Experimental results

compound & method & Pockels coefficient [pm/V] \\
\hline
LiTaO3 (at 3390 nm, r22) & experiment & 0.3 \\
RbTiOPO4 (r33, x-cut) & experiment & 35 \\
CdSe (at 3390 nm, wurtzite, r13, clamped) & experiment & 1.8 \\
LiTaO3 (r13, unclamped, 298 K) & experiment & 8 \\
LiNbO3 (at 632.8 nm, r13, unclamped, congruent, 3 mol% Ti doped) & experiment & 10.7 \\
GaAs (F-43m, at 10600 nm, zincblende, r41, unclamped) & experiment & -1.51 \\
LiTaO3 (at 633 nm, effective rc, unclamped) & experiment & 22 \\
Sn2P2S6 (at 633 nm, monoclinic, r331, unclamped, 298 K) & experiment & 140 \\
(NH4)H2PO4 (at 546 nm, r41, unclamped) & experiment & 23.76 \\
KNbO3 (at 633 nm, orthorhombic perovskite, r23, clamped, 295 K) & experiment & 7.1 \\
RbTiOPO4 (KTP type, r23, unclamped) & experiment & 15.5 \\
GaN (at 633 nm, r13) & experiment & 0.57 \\
LiNbO3 (at 633 nm, r13, clamped and unclamped equal, absolute value, congruent, doped 0.625 mol% ZrO2) & experiment & 8 \\
Ag3AsS3 (R3c, at 632.8 nm, proustite, r13, unclamped) & experiment & 2.78 \\
Ba2NaNb5O15 (at 633 nm, r23, clamped) & experiment & 8 \\
CdS (P63mc, greenockite, r13) & experiment & 3.1 \\
Pb0.92La0.08(Zr0.65Ti0.35)0.98O3 (film, r33, (100)-oriented film on SrTiO3) & experiment & 27 \\
KH2PO4 (at 633 nm, tetragonal -42m, r41, unclamped) & experiment & 8 \\
RbTiOPO4 (r33, y-cut) & experiment & 38.5 \\
Ba2NaNb5O15 (at 633 nm, orthorhombic mm2, r42, clamped (high frequency)) & experiment & 75 \\
GaAs (at 10600 nm, r41, unclamped, Cr-doped) & experiment & 1.51 \\
KH2PO4 (at 589 nm, r41, unclamped, 294 K) & experiment & -8.28 \\
Ba2NaNb5O15 (at 632.8 nm, r33, at 90 MHz) & experiment & 24.4 \\
HgS (at 3390 nm, trigonal, class 32, r11, clamped) & experiment & 4.2 \\